Experimental results

Task: give the experimental result for NiP2 (polycrystal, monoclinic, thermal gap, extrapolated to 0 K, resistivity versus temperature, 0 K).
Answer: band gap 0.5 eV

Task: give the experimental result for SrGa2S4 (orthorhombic).
Answer: band gap 4.4 eV

Task: give the experimental result for CuY3GeS7 (hexagonal, approximate value).
Answer: band gap 2.1 eV

Q: What band gap has been measured for Si (cubic, 298 K)?
A: 1.1 eV.

Task: give the experimental result for GaAs (undoped, 298 K).
Answer: band gap 1.4 eV

Q: What band gap has been measured for In0.49Ga0.51P (F-43m, zincblende, direct, lattice-matched to GaAs)?
A: 1.8 eV.

Task: give the experimental result for GaAs (F-43m, zinc blende, direct).
Answer: band gap 1.5 eV

Task: give the experimental result for GaP (indirect, valence band top to X).
Answer: band gap 2.2 eV